Reported measurements

NaHg2 was studied experimentally, and its melting point equals 626 K.

As measured, Cu (phosphorus-deoxidised commercial copper) is found to have a melting point of 1360 K.

As measured, Mn3O4 (I) is found to have a melting point of 1830 K.

As measured, Si2Te3 (P31c, hexagonal) is found to have a melting point of 1160 K.

InBr3 was studied experimentally, and its melting point equals 693 K.

As measured, LiTh2(AsO4)3 (incongruent) is found to have a melting point of 1530 K.

TeF6 (under 800 mm Hg) was studied experimentally, and its melting point equals 236 K.

UN was studied experimentally, and its melting point equals 3160 K.

NaHSO4 was studied experimentally, and its melting point equals 455 K.

CuFeS2 (I-42d, chalcopyrite, contradictory reports, other value 1150 K) was studied experimentally, and its melting point equals 1120 K.

As measured, MgO is found to have a melting point of 3080 K.

H2O2 (solid) was studied experimentally, and its melting point equals 271 K.

As measured, MgCr2O4 is found to have a melting point of 2670 K.

Gd2Si2O7 was studied experimentally, and its melting point equals 1990 K.

Zn3(PO4)2 (congruent) was studied experimentally, and its melting point equals 1330 K.

Yb was studied experimentally, and its melting point equals 1090 K.

PuF3 (hexagonal) was studied experimentally, and its melting point equals 1700 K.

As measured, Ar (solid) is found to have a melting point of 85 K.

CuGaS2 was studied experimentally, and its melting point equals 1510 K.

Fe (δ) was studied experimentally, and its melting point equals 1810 K.

KCN (I) was studied experimentally, and its melting point equals 895 K.

LiCl was studied experimentally, and its melting point equals 883 K.

PtSi (Pnma, orthorhombic, MnP type) was studied experimentally, and its melting point equals 1500 K.

Ag2SO4 was studied experimentally, and its melting point equals 937 K.

As measured, P4O10 (O-form) is found to have a melting point of 835 K.

As measured, Cu3SbSe4 is found to have a melting point of 700 K.

As measured, BeO (P63mc, wurtzite) is found to have a melting point of 2780 K.

Au (ITS-90 freezing point) was studied experimentally, and its melting point equals 1340 K.

LaCl3 was studied experimentally, and its melting point equals 1130 K.

YbCd2 (P63/mmc, C14 Laves) was studied experimentally, and its melting point equals 976 K.

Ca2MgSi2O7 was studied experimentally, and its melting point equals 1740 K.

Mg (P63/mmc, hcp) was studied experimentally, and its melting point equals 922 K.